Measured properties

IrAsSb (ceramic, thermal gap, approximate, from data up to 800 K, resistivity vs temperature) by measurement -> band gap 0.4 eV
GaAs (F-43m, zincblende, direct, 0 K) by measurement -> band gap 1.52 eV
Ga0.64In0.36P (film, indirect, luminescence, 300 K) by measurement -> band gap 2.17 eV
Bi2MoO6 (direct, approximate) by measurement -> band gap 2.7 eV
AlN (average over anisotropy, 300 K) by measurement -> band gap 6.2 eV
CuGaS2 (I-42d, chalcopyrite, direct) by measurement -> band gap 2.43 eV
CdI2 (4H, indirect, E perpendicular to c, optical absorption, 300 K) by measurement -> band gap 3.27 eV
AgGaS2 (chalcopyrite, direct, 298 K) by measurement -> band gap 2.64 eV